Laboratory data

Se (polycrystal, for In) by measurement -> activation energy of diffusion 7.4 kcal/mol
Tl (for Tl, in the basal plane) by measurement -> activation energy of diffusion 22.6 kcal/mol
Al0.514Ni0.486 (polycrystal, for In, 1273 to 1623 K) by measurement -> activation energy of diffusion 56.6 kcal/mol
U (Im-3m, gamma, for H, 1073 to 1243 K) by measurement -> activation energy of diffusion 11.4 kcal/mol
Fe (Im-3m, polycrystal, α, for P, 1133 to 1173 K) by measurement -> activation energy of diffusion 55 kcal/mol
Pd0.96V0.04 (for T) by measurement -> activation energy of diffusion 5.8 kcal/mol
SiO2 (amorphous, for Ar, 943 to 1173 K) by measurement -> activation energy of diffusion 28.7 kcal/mol
Ni0.8Mo0.2 (polycrystal, for Ni, 1223 to 1573 K) by measurement -> activation energy of diffusion 48.8 kcal/mol
Tl (polycrystal, β, for Ag, 503 to 583 K) by measurement -> activation energy of diffusion 11.9 kcal/mol
Zn0.9932Ag0.0068 (for Ag, along c, 593 to 688 K) by measurement -> activation energy of diffusion 26.09 kcal/mol
Tl (hcp, for Au, in the basal plane, 363 to 493 K) by measurement -> activation energy of diffusion 5.2 kcal/mol
Be0.33Cu0.67 (β, intrinsic diffusion in a concentration gradient, for Cu) by measurement -> activation energy of diffusion 25 kcal/mol
U (polycrystal, for U, 1073 to 1313 K) by measurement -> activation energy of diffusion 27.5 kcal/mol
Zr (α, chemical diffusion, 0.115 at% Pu, for Pu, 973 to 1073 K) by measurement -> activation energy of diffusion 54 kcal/mol
Cu (initial alloy 15-21 at% Al, for Al, 773 to 1123 K) by measurement -> activation energy of diffusion 39.2 kcal/mol
UO2.10 (self-diffusion, O/U = 2.10, for U) by measurement -> activation energy of diffusion 105 kcal/mol
Al (for Mg) by measurement -> activation energy of diffusion 28.6 kcal/mol
Mg2SiO4 (forsterite, anhydrous, gas exchange, for O) by measurement -> activation energy of diffusion 70 kcal/mol
Cd (for Zn, in the basal plane, 428 to 593 K) by measurement -> activation energy of diffusion 18.02 kcal/mol
Co0.96Cr0.04 (for Co, 1373 to 1623 K) by measurement -> activation energy of diffusion 65.8 kcal/mol
Zr (Im-3m, polycrystal, β, for Co, 1193 to 1873 K) by measurement -> activation energy of diffusion 21.82 kcal/mol
Ti0.82Cr0.18 (for Cr, 1173 to 1473 K) by measurement -> activation energy of diffusion 44.5 kcal/mol
Ti0.957Fe0.043 (β, composition given as Ti-5wt%Fe, for Fe) by measurement -> activation energy of diffusion 39.6 kcal/mol
U (Im-3m, γ, for Cr, 1053 to 1353 K) by measurement -> activation energy of diffusion 24.5 kcal/mol
Ni (polycrystal, paramagnetic region, for Co, 973 to 1463 K) by measurement -> activation energy of diffusion 64.7 kcal/mol
Ti (about 0.1 wt% C, for C, 1223 to 1923 K) by measurement -> activation energy of diffusion 18.9 kcal/mol
Fe0.755Ni0.244Ti0.001 (for Fe, 1273 to 1473 K) by measurement -> activation energy of diffusion 67.6 kcal/mol
Pb (effective diffusivity from AuPb3 precipitation in supersaturated Pb(Au), far below extrapolated high-temperature diffusivity, for Au, 293 to 403 K) by measurement -> activation energy of diffusion 20.8 kcal/mol
Nb0.62U0.38 (interdiffusion, for Nb-U, 1423 to 1673 K) by measurement -> activation energy of diffusion 72.8 kcal/mol
UN (Fm-3m, polycrystal, rock-salt, approximate value, for N, 1973 to 2273 K) by measurement -> activation energy of diffusion 56 kcal/mol
Mg (polycrystal, for Zn, 740 to 893 K) by measurement -> activation energy of diffusion 28.6 kcal/mol
PbO (for Pb) by measurement -> activation energy of diffusion 66.6 kcal/mol